Reported measurements

Nb0.8Mo0.2 (polycrystal, HV 10, sintered, rolled, annealed 1700 °C 45 min) by measurement -> Vickers hardness 245 kgf/mm²
Ti (polycrystal, bulk) by measurement -> Vickers hardness 97 kgf/mm²
Fe2B (microhardness of phase grains in Fe-B alloy) by measurement -> Vickers hardness 1320 kgf/mm²
Ti28.8Al10.8Zr1.2Nb9.6N49.6 (Fm-3m, film, NaCl type, arc ion plated on WC-8%Co, -100 V bias) by measurement -> Vickers hardness 3280 kgf/mm²
TiC (fcc metal sublattice) by measurement -> Vickers hardness 2850 kgf/mm²
Fe (polycrystal, Armco iron (commercial purity), 50 kg load) by measurement -> Vickers hardness 71 kgf/mm²
Nd (P63/mmc, α, double close-packed hexagonal) by measurement -> Vickers hardness 18 kgf/mm²
Zr (polycrystal, recrystallised, HV 10) by measurement -> Vickers hardness 154 kgf/mm²
Ag3SbS3 (pyrargyrite, mean of natural mineral samples) by measurement -> Vickers hardness 100 kgf/mm²
TiN0.96 (film, reactively sputtered, 50 gf load, 298 K) by measurement -> Vickers hardness 3170 kgf/mm²
Mo0.9477Os0.0523 (300 K) by measurement -> Vickers hardness 318 kgf/mm²
Ni3B (load 0.05 kgf, 694 K) by measurement -> Vickers hardness 759 kgf/mm²
Pt (annealed, approximate guide value) by measurement -> Vickers hardness 40 kgf/mm²
Si3N4 (ceramic, pressureless sintered, 0.5 kg load) by measurement -> Vickers hardness 1460 kgf/mm²
BN (ceramic, graphite-like, hot-pressed) by measurement -> Vickers hardness 30 kgf/mm²
Fe70.5Al27Cr2.5 (Fm-3m, D03, annealed 48 h at 475 C) by measurement -> Vickers hardness 321 kgf/mm²
Re (polycrystal, sintered, swaged and annealed, 99.9% pure) by measurement -> Vickers hardness 280 kgf/mm²
Ru (hcp, annealed, typical value, 298 K) by measurement -> Vickers hardness 400 kgf/mm²
Mg3Si4O10(OH)2 (talc) by measurement -> Vickers hardness 47 kgf/mm²
CuInS2 (roquesite, 100 g load) by measurement -> Vickers hardness 241 kgf/mm²
NH4H2PO4 ((110) face) by measurement -> Vickers hardness 73 kgf/mm²
Ni3S2 (20 g load) by measurement -> Vickers hardness 286 kgf/mm²
Ti (polycrystal, α' martensite (hexagonal), commercially pure, as-cast) by measurement -> Vickers hardness 234.22 kgf/mm²
Nb (Im-3m, bcc, load 50 gf, 293 K) by measurement -> Vickers hardness 63 kgf/mm²
V3N (hexagonal, microhardness, approximate) by measurement -> Vickers hardness 1900 kgf/mm²
V3B4 (Cr3B4 type) by measurement -> Vickers hardness 2400 kgf/mm²
NbC by measurement -> Vickers hardness 2055 kgf/mm²
Rh (polycrystal, annealed at 1200 C) by measurement -> Vickers hardness 122 kgf/mm²
Fe0.877Si0.123 (6.6 wt% Si, cooled at 1000 C/h from 1200 C) by measurement -> Vickers hardness 430 kgf/mm²
Al2O3 (film, α, aerosol deposited at room temperature, nanocrystalline, over 95% dense) by measurement -> Vickers hardness 1600 kgf/mm²
C (Fd-3m, diamond, microhardness, approximate value) by measurement -> Vickers hardness 8000 kgf/mm²
Cu (polycrystal, soft (annealed) state) by measurement -> Vickers hardness 60 kgf/mm²